Task: give the experimental result for MgF2 (at 589 nm, tetragonal, in the basal plane, 298 K).
Answer: refractive index 1.378